composition	melting point (measured) [°C]
CeB4	2400
Mg17La2 (P63/mmc, Ni17Th2 type, incongruent)	672
Ge4Sb2Se7 (incongruent)	508
Rb7Th6F31	835
Cu2S	1131
Al2O3 (corundum)	2054
TaN (hcp)	2980
Bi(NO3)3(H2O)5	74
TaB2	3040
MgO (Fm-3m, periclase, approximate)	2800
PbTe (cubic)	930
Rb2CO3	837
Fe (δ (bcc), at 1 atm)	1538
Sm(NO3)3(H2O)6	68
RbFeBr3 (P63/mmc, CsNiCl3 type, approximate, within 10 C)	440
CdI2 (α, hexagonal)	387
Ga2Se3 (congruent)	1005
Cu2SnTe3	411
Ba(OH)2(H2O)8 (incongruent, melts in water of crystallization)	77.9
Cd2P3 (incongruent)	746
P4O6 (approximate value)	24
KHF2 (β)	239
Pb4Bi2S7 (incongruent)	829
TiN (face-centred cubic)	3205